## (NH4)3Ga2(PO4)3 (monoclinic, calculated from X-ray cell)
Measured results
density: 2.732 g/cm³

## Fe2SiO4 (300 K)
Measured results
density: 4.4 g/cm³

## NiNb3S6 (P6322)
Measured results
density: 5.15 g/cm³

## Dy2O3
Measured results
density: 8 g/cm³